| formula | diffusion prefactor D0 [cm²/s], experimental |
|---|---|
| Fe0.905Cr0.095 (for Fe, 923 to 1073 K) | 1110 |
| Al2O3 (self-diffusion, for O, 1773 to 2073 K) | 1900 |
| Nb (α, for H, 123 to 273 K) | 9e-05 |
| Si (intrinsic diffusion, nitrogen anneals, for P, 1083 to 1373 K) | 0.0008 |
| SiO2 (amorphous, bulk vitreous silica, for Na, 403 to 553 K) | 5600 |
| Ag0.524Zn0.476 (β, tracer self-diffusion, for Ag, 673 to 883 K) | 0.00455 |
| NaCl (vacancy-pair contribution only, for Na) | 1130 |
| InP (interstitial, for Cu) | 0.004 |
| InSb (with activation energy 1.1 eV, for Cd) | 1e-05 |
| Zr (Im-3m, polycrystal, β, for Cr, 1173 to 1473 K) | 0.00417 |
| Si (interstitial diffusion, for Ti, 1223 to 1473 K) | 0.0145 |
| Fe (Fm-3m, γ, for C, 1123 to 1373 K) | 0.668 |
| Sn (β, for Sn, in the basal plane, 451 to 495 K) | 1.4 |
| Fe (bcc, for Fe, 1023 to 1173 K) | 2.8 |
| Si (for Ga) | 3.3 |
| Ti (polycrystal, β, first of two listed Arrhenius terms, for Mn, 1173 to 1873 K) | 0.0061 |
| Ce (γ, for Fe, 875 to 990 K) | 0.017 |
| Ti (for N) | 0.96 |
| Fe0.937Si0.063 (polycrystal, for Fe, 1073 to 1573 K) | 1.65 |
| Fe (for Co, 1081 to 1157 K) | 6.38 |
| Fe (α, for C, 238 to 1168 K) | 0.02 |
| W (bcc, low-temperature part of curved Arrhenius plot, for W, 1705 to 3409 K) | 0.04 |
| Mg (for Mg, along c, 773 to 903 K) | 1.8 |
| Fe2O3 (α, in air, for Fe, 1223 to 1323 K) | 1300000 |
| Fe (α, for H) | 0.0011 |
| Zr0.9898Ta0.0102 (for Zr, 1173 to 1473 K) | 3e-05 |
| AgI (powder, α, pressed powder, for I, 418 to 813 K) | 0.00044 |
| Au0.65Ni0.35 (polycrystal, for Au) | 0.063 |
| Ti (α, for O, 673 to 1123 K) | 0.8 |
| NaCl (for Ca) | 0.00114 |
| CuZn (β, disordered, 45.65-48.1 at.% Zn, for Cu, 770 to 1090 K) | 0.011 |
| Zr (Im-3m, polycrystal, β, for Fe, 1176 to 1886 K) | 0.0074 |